According to lab measurements, Fe (conventional method) has a Debye temperature of 355 K.
In the laboratory, O (solid, measured at about half the Debye temperature) shows a Debye temperature of 91 K.
In the laboratory, NaCl (from elastic constants, elastic) shows a Debye temperature of 322 K.
In the laboratory, Nb (for T near half the Debye temperature, calorimetric) shows a Debye temperature of 265 K.
According to lab measurements, Be (effective value at T near half the Debye temperature, calorimetric) has a Debye temperature of 940 K.
According to lab measurements, Cu (fitted from about one third of Debye temperature up to it, resistivity) has a Debye temperature of 320 K.
In the laboratory, W shows a Debye temperature of 405 K.
According to lab measurements, PbTe (Fm-3m, rock-salt, from elastic constants extrapolated to 0 K, elastic) has a Debye temperature of 176.7 K.